formula & method & diffusion coefficient [cm²/s] \\
\hline
Bi (for Bi, along c, 485 K) & experiment & 2.4e-17 \\
Ta (for H, 473 K) & experiment & 1.5e-05 \\
C (diamond, natural type IIa, pre-diffused with N, Li, O, co-diffused with B; inhomogeneous impurities, for H, 1133 K) & experiment & 2.4e-13 \\
Ag (self-diffusion, for Ag, 1033 K) & experiment & 1.6e-10 \\
CdTe (interdiffusion, chalcogen saturated, extrapolated to pure compound, for Hg, 823 K) & experiment & 6e-13 \\
NaCl (for Na, 971.35 K) & experiment & 1.85e-09 \\
TaSi2 (film, volume diffusion, layer crystallising during diffusion, for B, 1173 K) & experiment & 1e-16 \\
WO3 (amorphous, film, protons, thermally evaporated film, H content near 0, for H) & experiment & 2e-08 \\
In0.81Al0.19As (for Zn, 803 K) & experiment & 1.33e-12 \\
Si (amorphous, film, hydrogenated (a-Si:H), approximate value, for O, 723 K) & experiment & 6e-18 \\
Fe (ferrite, for N, 823 K) & experiment & 1.3e-07 \\
SiO2 (amorphous, Infrasil fused silica, for Ca, 1273 K) & experiment & 2e-08 \\
SiO2 (amorphous, film, for P, 1373 K) & experiment & 1.7e-15 \\
Cu1.77Se (interdiffusion against Cu1.77Ag0.05Se, for Ag, 438 K) & experiment & 4e-07 \\
Cu2O (Cu2-xO at 0.85 of melting temperature, oxygen activity 1, for Cu, 1288 K) & experiment & 6.3e-08 \\
Au (lattice diffusion, under electric current, for Ag, 1077 K) & experiment & 5.2e-10 \\
Fe (α, for Cu, 1073 K) & experiment & 1.1e-12 \\
CeNbO4 (I41/a, scheelite, tracer diffusion, oxygen-excess (4+δ), for O, 1123 K) & experiment & 8.29e-08 \\
Ti0.9515Zr0.0485 (bcc, impurity diffusion, for Mo, 1473 K) & experiment & 5.04e-09 \\
Fe (fcc, for Fe, 1173 K) & experiment & 6e-14 \\
Mg (chemical diffusion, 0.025 at.% U, for U, 773 K) & experiment & 3.3e-11 \\
Co1.19Fe1.81O4 (self-diffusion, depends on oxygen pressure, for Fe, 1403 K) & experiment & 2.2e-11 \\
PbI2 (for Pb, 588 K) & experiment & 7.7e-11 \\
Cu0.971In0.029 (intrinsic diffusion coefficient, for In, 1089 K) & experiment & 1.65e-09 \\